GaAs ((110) face, p-type, chemically etched surface, with Ag, 300 K) was studied experimentally, and its Schottky barrier for holes equals 0.5 eV.